Experimental results

In the laboratory, Pd (773 K) shows a linear thermal expansion coefficient of 13 10⁻⁶/K.
In the laboratory, Pt (1393 to 1973 K) shows a linear thermal expansion coefficient of 14 10⁻⁶/K.
According to lab measurements, Cs2CuCl4 (powder, along c, 275 K) has a linear thermal expansion coefficient of 59 10⁻⁶/K.
According to lab measurements, Ti (hcp) has a linear thermal expansion coefficient of 8.5 10⁻⁶/K.
According to lab measurements, Pb (293 to 473 K) has a linear thermal expansion coefficient of 30 10⁻⁶/K.
In the laboratory, Mo (12 K) shows a linear thermal expansion coefficient of 0.012 10⁻⁶/K.
In the laboratory, BaGdCo1.7Ni0.3O6 (double perovskite, oxygen-deficient (O6-delta), wide-range average, may include chemical expansion, 303 to 1173 K) shows a linear thermal expansion coefficient of 16 10⁻⁶/K.
According to lab measurements, Ta (400 K) has a linear thermal expansion coefficient of 6.6 10⁻⁶/K.
In the laboratory, La2Zr2O7 shows a linear thermal expansion coefficient of 9.2 10⁻⁶/K.
In the laboratory, PbTh(VO4)2 (β, zircon type, tetragonal, along a, 873 K) shows a linear thermal expansion coefficient of 6.1 10⁻⁶/K.
In the laboratory, Al2TiO5 (listed at 1000 °C, unclear if mean; very low below 300 °C, along b) shows a linear thermal expansion coefficient of 19 10⁻⁶/K.
According to lab measurements, Be2C (antifluorite, 298 to 1073 K) has a linear thermal expansion coefficient of 10 10⁻⁶/K.